The band gap in copper thiogallate amounts to 2.43 eV. UCoGa₅ has a band gap of 0 eV. It is a metal.